Measured properties

KAlSi3O8 (orthoclase) | measured | transverse speed of sound 3.26 km/s
Mg2SiO4 (forsterite, displacement along [001], along [010]) | measured | transverse speed of sound 4.521 km/s
Mg0.85Fe0.15SiO3 (orthopyroxene, displacement along [010], along [001]) | measured | transverse speed of sound 4.99 km/s
AlPO4 (berlinite, quasi-shear, polarised along [010], along [100], 293 K) | measured | transverse speed of sound 2.827 km/s
Na0.71Ca0.29Al1.29Si2.71O8 (plagioclase, displacement along [-101], along [101]) | measured | transverse speed of sound 3.52 km/s
RbCl (Fm-3m, rock salt, Hill average from single-crystal stiffnesses, 300 K) | measured | transverse speed of sound 1.662 km/s
InSb | measured | transverse speed of sound 2.05 km/s
Cd (hexagonal, along c, 293 K) | measured | transverse speed of sound 1.46 km/s
NaI (along [100], 293 K) | measured | transverse speed of sound 1.42 km/s
FeAl2O4 (Fd-3m, spinel, displacement [1-10], along [110]) | measured | transverse speed of sound 3.123 km/s
CaGeO3 (perovskite, isotropic aggregate value) | measured | transverse speed of sound 4.59 km/s
RbCl (Fm-3m, polycrystal, NaCl structure, derived from elastic constants and density, VRH average) | measured | transverse speed of sound 1.657 km/s
ZnGeAs2 | measured | transverse speed of sound 2.73 km/s
SiO2 (P42/mnm, stishovite, 300 K) | measured | transverse speed of sound 7.16 km/s
Fe2O3 (hematite, mean value for mineral) | measured | transverse speed of sound 4.32 km/s
Mg0.8Fe0.2SiO3 (bronzite, displacement along [010], along [001]) | measured | transverse speed of sound 4.936 km/s
KI (polarised along [1-10], along [110], 293 K) | measured | transverse speed of sound 1.89 km/s
Al2O3 (R-3c, corundum) | measured | transverse speed of sound 6.4 km/s
AgI (F-43m, polycrystal, B3) | measured | transverse speed of sound 0.86 km/s
Bi12GeO20 (along [100], 298 K) | measured | transverse speed of sound 1.68 km/s
BeO (isotropic average) | measured | transverse speed of sound 7.11 km/s
Fe1.89Mg0.87Ca0.24Al2Si3O12 (Ia-3d, garnet, displacement [1-10], along [110]) | measured | transverse speed of sound 4.82 km/s
Cu50Zr50 (amorphous) | measured | transverse speed of sound 1.98 km/s
CaAl2Si2O8 (anorthite) | measured | transverse speed of sound 3.8 km/s
Al2O3 (ceramic, 99.5% alumina with aluminosilicate glass, density 3.89 g/cm3) | measured | transverse speed of sound 6.24 km/s
Sn | measured | transverse speed of sound 1.7 km/s
Ba2NaNb5O15 (along b) | measured | transverse speed of sound 3.65 km/s
CoF2 (P42/mnm, polycrystal, rutile) | measured | transverse speed of sound 2.92 km/s
Cr (quasi-isotropic, 298 K) | measured | transverse speed of sound 3.992 km/s
CaCO3 (R-3c, calcite, Hill average of single-crystal stiffnesses, 298 K) | measured | transverse speed of sound 3.421 km/s
Mg1.86Fe0.14SiO4 (olivine, displacement along [0-11], along [011]) | measured | transverse speed of sound 4.569 km/s
CaCO3 (aragonite, isotropic polycrystalline average) | measured | transverse speed of sound 3.64 km/s